Measured properties

As measured, Cr (at 488 nm) is found to have an extinction coefficient of 4.39.
Ga (at 488 nm, labelled extraordinary ray) was studied experimentally, and its extinction coefficient equals 3.96.
LiF (at 10000 nm) was studied experimentally, and its extinction coefficient equals 0.0026.
As measured, TaSi2 (P6222, at 400 nm, C40, along c) is found to have an extinction coefficient of 2.472.
As measured, CdS (at 488 nm, in the basal plane) is found to have an extinction coefficient of 0.38.
As measured, Rh (at 1500 nm, bulk) is found to have an extinction coefficient of 8.52.
As measured, Au (film, at 2.362 nm) is found to have an extinction coefficient of 0.00376.
As measured, Al (film, at 400 nm) is found to have an extinction coefficient of 4.5.
Ag (at 4762 nm) was studied experimentally, and its extinction coefficient equals 33.7.
As measured, Pt (at 579 nm) is found to have an extinction coefficient of 4.4.
As measured, InP (at 225.4 nm) is found to have an extinction coefficient of 2.562.
Ag (film, at 302.1 nm, evaporated) was studied experimentally, and its extinction coefficient equals 0.8.
As measured, Pt (film, at 580 nm, 44 nm thin film, from fit to measured reflection absorbances) is found to have an extinction coefficient of 2.94.
Al (at 500 nm) was studied experimentally, and its extinction coefficient equals 5.56.
Li (at 122.8 nm) was studied experimentally, and its extinction coefficient equals 0.108.
As measured, Au (at 200 nm, 298 K) is found to have an extinction coefficient of 1.12.
As30Ge10S60 (amorphous, film, at 632.8 nm, after halogen lamp exposure) was studied experimentally, and its extinction coefficient equals 0.003.
As measured, Ni (at 589 nm) is found to have an extinction coefficient of 3.39.
As measured, Cu (film, at 550 nm, wavelength approximate) is found to have an extinction coefficient of 2.42.
Ti (film, at 488 nm) was studied experimentally, and its extinction coefficient equals 3.3.
Ag (film, at 600 nm, thick annealed film) was studied experimentally, and its extinction coefficient equals 3.75.
As measured, AuSbTe2 (Fm-3m, film, at 650 nm, rock salt) is found to have an extinction coefficient of 4.2.
Cr2O3 (film, at 700 nm) was studied experimentally, and its extinction coefficient equals 0.07.
As measured, Si (at 14930 nm) is found to have an extinction coefficient of 0.000124.
As measured, Pt (at 265 nm) is found to have an extinction coefficient of 1.96.
Cu (at 405 nm, bulk sample) was studied experimentally, and its extinction coefficient equals 2.289.
As measured, TiO2 (I41/amd, at 266 nm, anatase, bulk, along c, 298 K) is found to have an extinction coefficient of 1.4.
Cr (at 579 nm) was studied experimentally, and its extinction coefficient equals 4.85.
Y2O3 (film, at 248 nm) was studied experimentally, and its extinction coefficient equals 0.002.
As measured, GaAs (at 540 nm, 300 K) is found to have an extinction coefficient of 0.313.
Cr (at 1000 nm, 298 K) was studied experimentally, and its extinction coefficient equals 3.5717.
As measured, HfSi2 (film, at 619.9 nm, polycrystalline film) is found to have an extinction coefficient of 2.17.